Laboratory data

[measured] SiC (P63mc, 8H, exciton energy gap, at 4.2 or 6 K): band gap = 2.8 eV
[measured] Kr (fcc, exciton series limit): band gap = 11.61 eV
[measured] Cu2O (direct, dipole-forbidden; ionization edge of exciton series): band gap = 2.17 eV
[measured] Er2Ti2S2O5: band gap = 1.94 eV